Laboratory data

| composition | heat capacity [J/(mol K)], lab-measured |
|---|---|
| LiNbO3 | 88.5 |
| ZnO | 45 |
| Ba0.92Ca0.08TiO3 (ceramic, 95 wt% BaTiO3, 5 wt% CaTiO3) | 112 |
| AlN (300 K) | 30.3 |
| Al22.667O28N4 (ALON, typical composition x = 1, 300 K) | 858 |
| SrBi2O4 (298.15 K) | 155.6 |
| Mg2SiO4 (Fd-3m, ringwoodite, 300 K) | 113 |
| Te (about 0.2 wt% Se impurity, 301.27 K) | 25.73 |
| CaCO3 (298 K) | 83.47 |
| SiO2 (amorphous, vitreous silica, 293 K) | 44 |
| Ta2H (on rising side of transition peak near 305 K, 297.08 K) | 83.28 |
| Rb (293 K) | 28.6 |
| In (300 K) | 25.3 |
| CaSO4(H2O)2 (gypsum, 302.1 K) | 189 |
| N2O5 (solid, 298 K) | 143 |
| Er (hexagonal, 298 K) | 28.1 |